[measured] Er (P63/mmc, hcp, transition from antiferromagnetic state): Curie temperature = 20 K
[measured] V0.4Cr2.6S4 (C2/m, monoclinic): Curie temperature = 7 K
[measured] Fe3GeTe2 (monolayer, exfoliated monolayer): Curie temperature = 130 K
[measured] CrO2 (P42/mnm, rutile): Curie temperature = 399 K
[measured] Er0.11Ho0.89Rh4B4: Curie temperature = 5.6 K
[measured] NiTiF6(H2O)6 (NiSnCl6(H2O)6 type, trigonal): Curie temperature = 0.18 K
[measured] Sm0.75Sr0.25MnO3: Curie temperature = 95 K
[measured] Ni (approximate value): Curie temperature = 631 K